Experimental results

As measured, BaAl1.6Fe10.4O19 (ceramic, M-type hexaferrite, at 1 GHz, about 96% dense, sintered with 3 wt% Bi2O3) is found to have a static permittivity of 7.781. As measured, K2CrO4 is found to have a static permittivity of 7.31. CaF2 (Fm-3m, fluorite, at radio frequencies) was studied experimentally, and its static permittivity equals 6.79. As measured, C (Fd-3m, polycrystal, diamond, 45 MHz to 20 GHz) is found to have a static permittivity of 5.6. As measured, V2O5 is found to have a static permittivity of 13.84. SrBi2Ta2O9 (film, layered perovskite, Sr-deficient, Bi-rich precursor) was studied experimentally, and its static permittivity equals 180. As measured, SrAl0.5Ta0.5O3 (cubic perovskite, at 10 kHz, 90 K) is found to have a static permittivity of 11.8. As measured, ZnS (293 K) is found to have a static permittivity of 8.8.